Values from experiment

## Cd3P2 (polycrystal)
Lab-measured results
transverse speed of sound: 2300 m/s

## LiGaO2 (orthorhombic, class 2mm, piezoelectrically stiffened shear mode v4D)
Lab-measured results
transverse speed of sound: 3500 m/s

## LaB6 (polarised along [001], along [110], 300 K)
Lab-measured results
transverse speed of sound: 4335 m/s

## Al63.5Cu24.5Fe12 (icosahedral quasicrystal)
Lab-measured results
transverse speed of sound: 3809 m/s

## BaSnO3 (Pm-3m, cubic perovskite)
Lab-measured results
transverse speed of sound: 3333 m/s

## Bi6Cu2Se3.8Cl0.2O6 (polycrystal)
Lab-measured results
transverse speed of sound: 1611 m/s

## BaAg2SnSe4 (I222)
Lab-measured results
transverse speed of sound: 1444 m/s

## Ti0.889Mo0.111 (Ti-20 wt% Mo alloy, 298 K)
Lab-measured results
transverse speed of sound: 2799 m/s

## BaSnO3 (flux-grown, 298 K)
Lab-measured results
transverse speed of sound: 3333 m/s

## CdS (hexagonal, point group 6mm, shear mode)
Lab-measured results
transverse speed of sound: 1800 m/s

## Ti (polycrystal, hcp)
Lab-measured results
transverse speed of sound: 3092 m/s

## Pt (from measured elastic properties)
Lab-measured results
transverse speed of sound: 1670 m/s

## Na0.5K0.5NbO3 (ceramic, hot-pressed poled ceramic, constant D, 298 K)
Lab-measured results
transverse speed of sound: 3760 m/s

## Co (polycrystal, hcp)
Lab-measured results
transverse speed of sound: 3037 m/s

## SiO2 (quartz, polarised parallel to X, along AT cut normal)
Lab-measured results
transverse speed of sound: 3320 m/s

## Cu (298 K)
Lab-measured results
transverse speed of sound: 2300 m/s

## SiO2 (fast transverse, x-axis propagation, along a)
Lab-measured results
transverse speed of sound: 5100 m/s

## Zn
Lab-measured results
transverse speed of sound: 2480 m/s

## H2O (polycrystal, ice, natural Antarctic ice sheet, upper refracting layer, field measurement, 247.65 K)
Lab-measured results
transverse speed of sound: 1930 m/s

## SiO2 (quartz, shear wave through AT-cut plate thickness)
Lab-measured results
transverse speed of sound: 3340 m/s

## CoSb3 (Im-3, skutterudite, 298 K)
Lab-measured results
transverse speed of sound: 2788 m/s

## (PbS)1.18(TiS2)2 (polycrystal, VT1 mode, governed by interlayer bonding, textured polycrystal, in the basal plane)
Lab-measured results
transverse speed of sound: 1120 m/s

## TiS2 (polycrystal, VT2 mode, governed by intralayer bonding, textured polycrystal, in the basal plane)
Lab-measured results
transverse speed of sound: 3295 m/s

## Ru
Lab-measured results
transverse speed of sound: 3740 m/s

## CdSe (P63mc, wurtzite, thickness shear, piezoelectrically stiffened, along a)
Lab-measured results
transverse speed of sound: 1540 m/s

## PbIn0.135Mg0.1333Nb0.4017Ti0.33O3 (poled along [001]C, polarised perpendicular to poling, gives c66E, along [100])
Lab-measured results
transverse speed of sound: 2750 m/s

## UPt3 (hexagonal, polarised along a, along b)
Lab-measured results
transverse speed of sound: 2076 m/s

## Fe (Im-3m, α)
Lab-measured results
transverse speed of sound: 3220 m/s

## Nb4AlC3 (413 MAX phase)
Lab-measured results
transverse speed of sound: 4270 m/s

## LiNbO3 (pure shear mode, along Cartesian y axis, 298 K)
Lab-measured results
transverse speed of sound: 3905 m/s

## TeO2 (along [110])
Lab-measured results
transverse speed of sound: 616 m/s

## SN (slower transverse mode, along [102])
Lab-measured results
transverse speed of sound: 1350 m/s